| formula | Néel temperature [K], experimental |
|---|---|
| NdMnO3 (Pnma, polycrystal, orthorhombic perovskite) | 76 |
| Mg0.1Mn0.9WO4 | 13 |
| (Na0.3Li0.7)2IrO3 | 1.2 |
| Dy0.6Lu0.4Ni2B2C (polycrystal, approximate) | 6 |
| HgCr2O4 (spinel, collinear order) | 5.8 |
| NdMg3 (Fm-3m, BiF3 type, upper of two magnetic transitions) | 6.8 |
| FeOOH (γ) | 77 |
| CrN (lambda peak) | 282 |
| IrRb2Cl6 | 1.9 |
| Nd2S3 (α) | 2.8 |
| Mn0.304Pd0.696 (long-period antiphase-domain superstructure) | 235 |
| Mn0.3Fe0.7Ge (P213, B20, helimagnetic ordering temperature) | 210 |